Values from experiment

Task: give the experimental result for B4C (mean value).
Answer: linear thermal expansion coefficient 4.5 10⁻⁶/K

Q: What linear thermal expansion coefficient has been measured for Re (773 K)?
A: 6.12 10⁻⁶/K.

Q: What linear thermal expansion coefficient has been measured for MgFeNbO5 (pseudobrookite, Cmcm setting, along b, 293 to 793 K)?
A: 6.4 10⁻⁶/K.

Q: What linear thermal expansion coefficient has been measured for Ag0.81In0.14Cd0.05 (15 mass% In, 5 mass% Cd, 673 K)?
A: 22.5 10⁻⁶/K.

Q: What linear thermal expansion coefficient has been measured for Al6Si2O13 (ceramic, mullite, 1500 K)?
A: 6.5 10⁻⁶/K.

Task: give the experimental result for AlN.
Answer: linear thermal expansion coefficient 5.3 10⁻⁶/K

Task: give the experimental result for Ti4AlN3 (along a).
Answer: linear thermal expansion coefficient 9.6 10⁻⁶/K

Q: What linear thermal expansion coefficient has been measured for TaN (ε)?
A: 3.2 10⁻⁶/K.

Q: What linear thermal expansion coefficient has been measured for CdS (hexagonal, 300 K)?
A: 4 10⁻⁶/K.

Task: give the experimental result for LiF (893 K).
Answer: linear thermal expansion coefficient 61 10⁻⁶/K

Task: give the experimental result for Na2WO4 (300 K).
Answer: linear thermal expansion coefficient 18.2 10⁻⁶/K

Q: What linear thermal expansion coefficient has been measured for Ni (high-temperature fuel cell context)?
A: 18 10⁻⁶/K.

Q: What linear thermal expansion coefficient has been measured for LiAlSiO4 (β-eucryptite, along c, 298 to 873 K)?
A: -13.8 10⁻⁶/K.

Task: give the experimental result for CaO (300 to 673 K).
Answer: linear thermal expansion coefficient 13.2 10⁻⁶/K

Task: give the experimental result for Ti (α (hexagonal)).
Answer: linear thermal expansion coefficient 8.6 10⁻⁶/K

Task: give the experimental result for Al6Si2O13 (mullite, along c, 573 to 1273 K).
Answer: linear thermal expansion coefficient 5.7 10⁻⁶/K

Task: give the experimental result for ZnS (negative minimum of expansion, 28 K).
Answer: linear thermal expansion coefficient -0.32 10⁻⁶/K

Q: What linear thermal expansion coefficient has been measured for Pt (fcc, 293 to 313 K)?
A: 8.9 10⁻⁶/K.

Q: What linear thermal expansion coefficient has been measured for SiC (ceramic, sintered with Al2O3 additive, high-purity beta-SiC powder, 298 K)?
A: 2.6 10⁻⁶/K.

Q: What linear thermal expansion coefficient has been measured for ZnSe?
A: 9 10⁻⁶/K.

Q: What linear thermal expansion coefficient has been measured for Pt?
A: 9.75 10⁻⁶/K.

Q: What linear thermal expansion coefficient has been measured for V3Si (Pm-3n, polycrystal, A15, textured arc-cast sample, strongly anisotropic, 25.75 at.% Si, along cylinder axis, 18 K)?
A: -12.8 10⁻⁶/K.

Q: What linear thermal expansion coefficient has been measured for CaSO4(H2O)2 (gypsum, along principal axis 3, 313 K)?
A: 29 10⁻⁶/K.

Task: give the experimental result for MgAl2O4 (Fd-3m, spinel, 298 to 1073 K).
Answer: linear thermal expansion coefficient 7.45 10⁻⁶/K

Q: What linear thermal expansion coefficient has been measured for In (I4/mmm, A6, in the basal plane)?
A: 56 10⁻⁶/K.

Task: give the experimental result for SiC (1273 K).
Answer: linear thermal expansion coefficient 5 10⁻⁶/K

Task: give the experimental result for Mg (hcp, 298 K).
Answer: linear thermal expansion coefficient 25 10⁻⁶/K

Task: give the experimental result for Al2O3 (ceramic, 99% Al2O3 ceramic, 298 to 973 K).
Answer: linear thermal expansion coefficient 8 10⁻⁶/K

Q: What linear thermal expansion coefficient has been measured for Cr2N (approximate, 477 to 700 K)?
A: 8.1 10⁻⁶/K.

Q: What linear thermal expansion coefficient has been measured for LaCrO3 (rhombohedral)?
A: 9.2 10⁻⁶/K.

Q: What linear thermal expansion coefficient has been measured for Zr0.852Y0.148O1.926 (8 mol% Y2O3, 473 to 1273 K)?
A: 10.8 10⁻⁶/K.

Task: give the experimental result for ZnO (ceramic, 0.5% porosity, 298 K).
Answer: linear thermal expansion coefficient 3 10⁻⁶/K